Laboratory data

[measured] FeOOH (lepidocrocite, paramagnetic state, for Fe, 295 K): quadrupole splitting = 0.55 mm/s
[measured] ZrTe3O8 (for Te, 80 K): quadrupole splitting = 7.13 mm/s
[measured] FeSiO3 (minor component of multiphase Ni0.50Fe0.50Si2 sample, for Fe, 298 K): quadrupole splitting = 2.29 mm/s
[measured] FeF2 (for Fe): quadrupole splitting = 2.9 mm/s
[measured] La2CuO4 (ceramic, orthorhombic, dilute 57Fe probe on Cu site, for Fe, 298 K): quadrupole splitting = 1.6 mm/s
[measured] FeGe (P213, cubic B20 (FeSi type), e2qQ/2, for Fe, 80 K): quadrupole splitting = 0.16 mm/s
[measured] Fe0.875S (monoclinic pyrrhotite, magnetically split, 227 kG site, 28% of Fe, for Fe, 298 K): quadrupole splitting = 0.07 mm/s
[measured] FePO4 (heterosite, Fe3+, M2 site, for Fe, 298 K): quadrupole splitting = 1.63 mm/s
[measured] FeN0.102 (austenite (fcc), Fe with 1 N in first shell, none in second; ordered-structure fit, for Fe): quadrupole splitting = 0.67 mm/s
[measured] CaLaBaCu2.97Fe0.03O7 (P4/mmm, doublet E, Fe clusters in Cu(1) sites, for Fe, 298 K): quadrupole splitting = 0.65 mm/s
[measured] Fe0.9O (Fe2+ site A, for Fe, 297 K): quadrupole splitting = 0.46 mm/s
[measured] FeSn1.95Sb0.05 (for Sn, 300 K): quadrupole splitting = 0.85 mm/s
[measured] Yb2O3 (66.74 keV resonance of 171Yb, for Yb): quadrupole splitting = 10.7 mm/s
[measured] Cs2(AuBr2)(AuCl4) (powder, Au(III) site, for Au, 16 K): quadrupole splitting = 0.92 mm/s
[measured] Fe2O3 (powder, haematite, magnetically split sextet; minority phase in mixture, for Fe, 295 K): quadrupole splitting = 0.23 mm/s
[measured] FeSb2S4 (berthierite, for Fe, 80 K): quadrupole splitting = 3.6 mm/s
[measured] LaFeO3 (perovskite, magnetically split spectrum, high-spin Fe3+, for Fe, 300 K): quadrupole splitting = 0.02 mm/s
[measured] Fe1.875Cr0.125O3 (α (haematite), sextet, printed negative, for Fe, 300 K): quadrupole splitting = 0.19 mm/s
[measured] FeOOH (lepidocrocite, for Fe, 298 K): quadrupole splitting = 0.59 mm/s
[measured] Fe11N (austenite, Fe site with two nearest N atoms, for Fe): quadrupole splitting = 0.75 mm/s
[measured] Fe0.8Ti0.2Te1.45 (powder, hexagonal Phase I, NiAs-like, main doublet, 91% of Fe; remainder a singlet, for Fe, 298 K): quadrupole splitting = 0.29 mm/s
[measured] Fe3Fe2Si3O12 (Ia-3d, garnet, octahedral Fe3+; quenched from 9.7 GPa, 1100 C, for Fe, 298 K): quadrupole splitting = 0.24 mm/s
[measured] FePS3 (Fe(A) site, for Fe, 298 K): quadrupole splitting = 1.52 mm/s
[measured] Te (for Te, 77.9 K): quadrupole splitting = 7.36 mm/s